Task: give the experimental result for Ni(NO3)2(H2O)6 (at 589 nm, greatest principal value).
Answer: refractive index 1.577

Task: give the experimental result for Sr2SiO4(H2O) (at 589 nm, least principal value).
Answer: refractive index 1.638

Q: What refractive index has been measured for Rb2Zn(SO4)2(H2O)6 (at 589 nm, monoclinic, middle principal value)?
A: 1.4884.

Q: What refractive index has been measured for AgI (at 656 nm)?
A: 2.1531.

Task: give the experimental result for GaAs (at 546.1 nm, chemically etched, thin native oxide accounted for).
Answer: refractive index 4.05

Q: What refractive index has been measured for B (R-3m, at 250 nm, β-rhombohedral)?
A: 2.7.

Task: give the experimental result for ThB2O5 (C2/m, at 589.3 nm, monoclinic, middle principal value, 298 K).
Answer: refractive index 1.75

Task: give the experimental result for Ge (Fd-3m, at 1870 nm, diamond, close to the bandgap wavelength).
Answer: refractive index 4

Task: give the experimental result for K2Cr2O7 (at 589 nm, least principal value, 298 K).
Answer: refractive index 1.7202

Task: give the experimental result for Al2(SO4)3(H2O)12 (at 589 nm, greatest principal value).
Answer: refractive index 1.496

Task: give the experimental result for (PbMg0.3333Nb0.6667O3)0.70(PbTiO3)0.30 (at 633 nm, poled along <111>, along c, 298 K).
Answer: refractive index 2.598

Q: What refractive index has been measured for Mg5(SiO4)2F2 (P21/c, at 589 nm, chondrodite, synthetic, least principal value)?
A: 1.582.